Reported measurements

According to lab measurements, Y0.6Zr0.7O2.3 (Fm-3m, ceramic, cubic fluorite, sintered at 2200 C, for O) has a diffusion prefactor D0 of 0.00367 cm²/s.
According to lab measurements, Al0.6873Zn0.3127 (polycrystal, for Zn, 585 to 782 K) has a diffusion prefactor D0 of 0.288 cm²/s.
According to lab measurements, ZnO (interstitial zinc, for Zn, 463 to 623 K) has a diffusion prefactor D0 of 0.0002 cm²/s.
In the laboratory, Si (interstitial-limited, interstitial-substitutional mechanism, for Au, 1073 to 1473 K) shows a diffusion prefactor D0 of 0.011 cm²/s.
According to lab measurements, Fe (Fm-3m, γ, fcc, for Fe) has a diffusion prefactor D0 of 1.05 cm²/s.
According to lab measurements, Mg2SiO4 (forsterite, for Fe, along c, 1273 to 1398 K) has a diffusion prefactor D0 of 8e-07 cm²/s.
In the laboratory, CdSe (Se-saturated, for Se, 973 to 1273 K) shows a diffusion prefactor D0 of 0.0026 cm²/s.
According to lab measurements, U0.27Zr0.73 (polycrystal, for U, 1173 to 1338 K) has a diffusion prefactor D0 of 0.00365 cm²/s.
According to lab measurements, KBr (for Ar, 290 to 570 K) has a diffusion prefactor D0 of 100000 cm²/s.
In the laboratory, Mg2SiO4 (MgO buffered, for Mg, along [100], 1373 to 1658 K) shows a diffusion prefactor D0 of 0.000194 cm²/s.
According to lab measurements, Au (polycrystal, for Au) has a diffusion prefactor D0 of 0.26 cm²/s.
In the laboratory, InAs (for P, 920 to 1170 K) shows a diffusion prefactor D0 of 130 cm²/s.
In the laboratory, Ag (fcc, self-diffusion, for Ag) shows a diffusion prefactor D0 of 0.4 cm²/s.
According to lab measurements, Au (for Ni, 700 to 950 K) has a diffusion prefactor D0 of 0.034 cm²/s.
According to lab measurements, Ag0.564Mg0.436 (Pm-3m, B2, for Ag, 773 to 973 K) has a diffusion prefactor D0 of 0.15 cm²/s.
In the laboratory, Zn (P63/mmc, hcp, for Zn) shows a diffusion prefactor D0 of 0.15 cm²/s.
According to lab measurements, Fe (Fm-3m, polycrystal, γ, for V, 1393 to 1653 K) has a diffusion prefactor D0 of 0.75 cm²/s.
In the laboratory, Cu (interdiffusion, dilute limit, for In, 949 to 1119 K) shows a diffusion prefactor D0 of 0.73 cm²/s.
In the laboratory, Be (for Ag, 923 to 1173 K) shows a diffusion prefactor D0 of 1.76 cm²/s.
In the laboratory, Ni(OH)2 (powder, tritium tracer, lattice diffusion, for H, 323 to 447 K) shows a diffusion prefactor D0 of 1.9e-07 cm²/s.
In the laboratory, Th (polycrystal, alpha, for U, 973 to 1153 K) shows a diffusion prefactor D0 of 2210 cm²/s.
In the laboratory, Fe (Im-3m, α, for H) shows a diffusion prefactor D0 of 0.0014 cm²/s.
According to lab measurements, Al2O3 (R-3c, α (sapphire), Ti-doped, for O, 1473 to 1773 K) has a diffusion prefactor D0 of 0.0022 cm²/s.
According to lab measurements, Nb0.15Ti0.85 (polycrystal, for U, 1173 to 1673 K) has a diffusion prefactor D0 of 0.11 cm²/s.